Values from experiment

In the laboratory, BeO (ceramic) shows a Vickers hardness of 1520 kgf/mm².
According to lab measurements, ZrO2 (polycrystal, arc-melted, 50 g load) has a Vickers hardness of 739 kgf/mm².
According to lab measurements, VC (microhardness) has a Vickers hardness of 2600 kgf/mm².
According to lab measurements, W (bcc, HV 30, 273 K) has a Vickers hardness of 450 kgf/mm².
In the laboratory, NaAl11O17 (ceramic, beta alumina, nominal composition) shows a Vickers hardness of 1400 kgf/mm².
In the laboratory, Nb shows a Vickers hardness of 175 kgf/mm².
According to lab measurements, Sn (film, surface coating) has a Vickers hardness of 12 kgf/mm².
In the laboratory, Ba8Pt3.2Si42.8 (Pm-3n, clathrate-I) shows a Vickers hardness of 756 kgf/mm².